compound, source, work function [eV]
Cr, lab-measured, 4.74
"CeB6 ((100) face, effective work function, zero-field, activated above 1800 K, 1600 K)", lab-measured, 2.62